{"formula": "LiAl11O17 (P63/mmc, β-alumina, fully exchanged, anhydrous, nonstoichiometric, for Li)", "source": "experimental", "activation energy of ionic conduction [eV]": 0.29}
{"formula": "PbI2 (high-temperature term, predominant above 275 C, for Pb)", "source": "experimental", "activation energy of ionic conduction [eV]": 1.3}
{"formula": "La10Si5.8Mg0.2O26.8 (apatite, for O)", "source": "experimental", "activation energy of ionic conduction [eV]": 0.43}
{"formula": "Na3SbS4 (for Na)", "source": "experimental", "activation energy of ionic conduction [eV]": 0.22}
{"formula": "(ZrO2)0.9(Nd2O3)0.1 (total conductivity in air, for O, 873 to 1423 K)", "source": "experimental", "activation energy of ionic conduction [eV]": 1}
{"formula": "Cu2HgI4 (polycrystal, β, extrinsic, interstitial Cu+ ions, below 344 K, for Cu)", "source": "experimental", "activation energy of ionic conduction [eV]": 0.28}
{"formula": "Ce0.86Ca0.14O1.86 (ceramic, low-temperature range, from sigma*T, vacancies associated with Ca, for O, 573 to 873 K)", "source": "experimental", "activation energy of ionic conduction [eV]": 0.93}
{"formula": "ZrO2 (ceramic, above the break at 750 C, in air, for O, 1023 to 1273 K)", "source": "experimental", "activation energy of ionic conduction [eV]": 1.2}
{"formula": "TlCl (from fit of sigma, not sigma T, 293 to 700 K)", "source": "experimental", "activation energy of ionic conduction [eV]": 0.79}
{"formula": "Al2O3 (extrinsic, Si-doped, mobility enthalpy, Al vacancies assumed carriers, for Al)", "source": "experimental", "activation energy of ionic conduction [eV]": 3.6}
{"formula": "Li14Zn(GeO4)4 (lisicon, γII-Li3PO4 type, bulk conductivity, for Li)", "source": "experimental", "activation energy of ionic conduction [eV]": 0.56}
{"formula": "Li2SO4 (polycrystal, β, for Li, 553 to 743 K)", "source": "experimental", "activation energy of ionic conduction [eV]": 1.1}
{"formula": "La0.93Ca0.07F2.93 (ceramic, LaF3 type solid solution, for F, 654 to 766 K)", "source": "experimental", "activation energy of ionic conduction [eV]": 0.19}
{"formula": "LiNbO3 (approximate, interstitial Li, strongly dehydrated crystal, for Li)", "source": "experimental", "activation energy of ionic conduction [eV]": 1.4}
{"formula": "CsI (753 to 868 K)", "source": "experimental", "activation energy of ionic conduction [eV]": 1.4}
{"formula": "KAg4I5 (polycrystal, from sigma T fit, 313 to 523 K)", "source": "experimental", "activation energy of ionic conduction [eV]": 0.13}